Laboratory data

- ZnS (hexagonal, 77 K): spin-orbit splitting of the valence band (measured) 0.086 eV
- CuGaS2 (I-42d, 77 K): spin-orbit splitting of the valence band (measured) -0.017 eV
- NaI (77 K): spin-orbit splitting of the valence band (measured) 1.12 eV
- Ge (approximate): spin-orbit splitting of the valence band (measured) 0.3 eV
- CdTe: spin-orbit splitting of the valence band (measured) 0.92 eV
- GaAs (cubic): spin-orbit splitting of the valence band (measured) 0.34 eV
- InSb (F-43m, zincblende, 300 K): spin-orbit splitting of the valence band (measured) 0.8 eV
- NaBr: spin-orbit splitting of the valence band (measured) 0.5 eV
- HgTe: spin-orbit splitting of the valence band (measured) 0.99 eV
- AgI: spin-orbit splitting of the valence band (measured) 0.837 eV